Laboratory data

| composition | elastic constant C44 [GPa], measured |
|---|---|
| Mg2.21Fe0.57Ca0.30Al1.80Cr0.12Si3O12 (garnet, 298 K) | 91.6 |